CsCl by measurement -> Schottky defect formation energy 1.87 eV
NaF (Fm-3m, rock salt, Schottky pair) by measurement -> Schottky defect formation energy 2.4 eV
KCl by measurement -> Schottky defect formation energy 2.49 eV
NaF (Fm-3m, NaCl structure) by measurement -> Schottky defect formation energy 2.42 eV
RbCl by measurement -> Schottky defect formation energy 2.52 eV
KCl (includes vacancies bound in neutral pairs) by measurement -> Schottky defect formation energy 2.41 eV
KBr (713 to 953 K) by measurement -> Schottky defect formation energy 2.53 eV
PbCl2 by measurement -> Schottky defect formation energy 1.56 eV
CsI (CsCl type) by measurement -> Schottky defect formation energy 1.9 eV
KCl (enthalpy at elevated temperatures) by measurement -> Schottky defect formation energy 2.5 eV
LiBr (per vacancy pair) by measurement -> Schottky defect formation energy 1.8 eV
CsI (Pm-3m, CsCl structure) by measurement -> Schottky defect formation energy 1.9 eV
NaCl by measurement -> Schottky defect formation energy 2.3 eV
CdS (doubly ionized Cd and S vacancies, from Schottky constant) by measurement -> Schottky defect formation energy 4.09 eV
RbCl (undoped, from ionic conductivity analysis) by measurement -> Schottky defect formation energy 2.5 eV
LiF (Fm-3m, rock salt) by measurement -> Schottky defect formation energy 2.33 eV
KCl (Fm-3m, NaCl structure) by measurement -> Schottky defect formation energy 2.26 eV
KI (tabulated as vacancy formation enthalpy) by measurement -> Schottky defect formation energy 2.2 eV
CsI by measurement -> Schottky defect formation energy 1.91 eV
KBr (doped material) by measurement -> Schottky defect formation energy 2.37 eV
LiF by measurement -> Schottky defect formation energy 2.45 eV
LiCl (Fm-3m, rock salt) by measurement -> Schottky defect formation energy 2.12 eV
NaCl (from intrinsic and extrinsic slopes) by measurement -> Schottky defect formation energy 2.2 eV
LiF (Fm-3m, NaCl type) by measurement -> Schottky defect formation energy 2.68 eV
AgBr by measurement -> Schottky defect formation energy 1.62 eV
LiF (enthalpy) by measurement -> Schottky defect formation energy 2.37 eV
TlCl (473 to 603 K) by measurement -> Schottky defect formation energy 1.36 eV